CoU₆
Bandgap: 0 eV

UPd₂Al₃
Bandgap: 0 eV